Values from experiment

Q: What refractive index has been measured for Eu(BrO3)3(H2O)9 (at 589 nm, least principal value)?
A: 1.551.

Q: What refractive index has been measured for K2Cr2O7 (P-1, at 589 nm, lopezite, least principal value)?
A: 1.714.

Q: What refractive index has been measured for CaSiO3(H2O) (at 589 nm, tobermorite, greatest principal value)?
A: 1.575.

Task: give the experimental result for Al2SiO5 (Pnnm, at 589 nm, andalusite, mean refractive index).
Answer: refractive index 1.638

Task: give the experimental result for Mn4Al2(OH)12CO3(H2O)3 (at 589 nm, greatest principal value).
Answer: refractive index 1.587

Q: What refractive index has been measured for CdS (at 633 nm, hexagonal 6mm, in the basal plane)?
A: 2.44.

Q: What refractive index has been measured for KNbO3 (at 632.8 nm, along a)?
A: 2.2801.

Task: give the experimental result for ZrF4 (C2/c, at 589 nm, monoclinic, greatest principal value).
Answer: refractive index 1.6